With a bandgap of 0.5 eV, Ca₅Al₂Sb₆ is a semiconductor. The conduction band of HgSb₄S₈ lies approximately 1.68 eV above its valence band.